Values from experiment

Q: What thermal conductivity has been measured for Fe (α, 600 K)?
A: 54.7 W/(m K).

Task: give the experimental result for Al (99.75% purity, 293 K).
Answer: thermal conductivity 229 W/(m K)

Task: give the experimental result for Ta (373 K).
Answer: thermal conductivity 55.4 W/(m K)

Q: What thermal conductivity has been measured for Hf0.60Zr0.25Ti0.15NiSn0.975Sb0.025 (half-Heusler, 298 K)?
A: 6.4 W/(m K).

Q: What thermal conductivity has been measured for Co (293 K)?
A: 92 W/(m K).

Task: give the experimental result for U (1073 K).
Answer: thermal conductivity 45.6 W/(m K)

Task: give the experimental result for ThO2 (ceramic, 1673 K).
Answer: thermal conductivity 2.5 W/(m K)

Q: What thermal conductivity has been measured for Cu (polycrystal, computed from measured diffusivity, 773 K)?
A: 351 W/(m K).

Q: What thermal conductivity has been measured for ZrC0.94 (ceramic, 4.3% porosity, 2500 K)?
A: 27 W/(m K).

Task: give the experimental result for YAlO3 (along a, 152 K).
Answer: thermal conductivity 32.7 W/(m K)

Task: give the experimental result for Nb (bcc, 373 K).
Answer: thermal conductivity 54.4 W/(m K)

Task: give the experimental result for ThC2 (298 K).
Answer: thermal conductivity 23.9 W/(m K)

Q: What thermal conductivity has been measured for TiS2 (polycrystal, CdI2 type, approximate value, 298 K)?
A: 4 W/(m K).

Q: What thermal conductivity has been measured for Cu0.706Zn0.294 (70 wt% Cu, 30 wt% Zn brass, 373 K)?
A: 128 W/(m K).

Task: give the experimental result for Cu0.58Ni0.42 (373 K).
Answer: thermal conductivity 22.2 W/(m K)

Q: What thermal conductivity has been measured for Zr (1500 K)?
A: 29 W/(m K).

Q: What thermal conductivity has been measured for Sb2Te3 (approximate value)?
A: 2.5 W/(m K).

Task: give the experimental result for W (Im-3m, bcc, 300 K).
Answer: thermal conductivity 174 W/(m K)

Q: What thermal conductivity has been measured for MgF2 (along a, 300 K)?
A: 30 W/(m K).

Task: give the experimental result for Mg (273 to 373 K).
Answer: thermal conductivity 153.7 W/(m K)

Task: give the experimental result for TiC (cubic, 293 K).
Answer: thermal conductivity 29 W/(m K)

Task: give the experimental result for Mg2SiO4 (forsterite, 773 K).
Answer: thermal conductivity 3.1 W/(m K)

Task: give the experimental result for Cu0.247Ni0.753.
Answer: thermal conductivity 20.9 W/(m K)

Q: What thermal conductivity has been measured for Ni (at STP)?
A: 89.9 W/(m K).

Q: What thermal conductivity has been measured for Na (77 K)?
A: 137 W/(m K).

Task: give the experimental result for Y3Al5O12 (YAG).
Answer: thermal conductivity 12 W/(m K)

Q: What thermal conductivity has been measured for Mg (polycrystal, 298 K)?
A: 167 W/(m K).

Q: What thermal conductivity has been measured for Cu (90 K)?
A: 464.8 W/(m K).

Q: What thermal conductivity has been measured for ZrC?
A: 21.2 W/(m K).

Q: What thermal conductivity has been measured for YbB6 (ceramic, total, hot-pressed sample, 298 K)?
A: 25.1 W/(m K).

Q: What thermal conductivity has been measured for SiC (typical value)?
A: 350 W/(m K).

Q: What thermal conductivity has been measured for Ni (673 K)?
A: 58.8 W/(m K).